[measured] Y(NO3)3(H2O)6: melting point = 88 °C
[measured] Nd2O2S: melting point = 1990 °C